The energy gap of CrBe12 is 0 eV, as it is metallic.

The energy gap of TiBe2 is 0 eV, as it is metallic.